{"formula": "Pb2Cl2CO3 (phosgenite, printed as specific gravity)", "source": "experimental", "density [g/cm³]": 6.2}
{"formula": "CsMgPO4(H2O)6 (298.55 K)", "source": "experimental", "density [g/cm³]": 2.43}
{"formula": "La6CoGe2S14 (hexagonal, from X-ray cell)", "source": "experimental", "density [g/cm³]": 4.607}
{"formula": "CuS (hexagonal)", "source": "experimental", "density [g/cm³]": 4.64}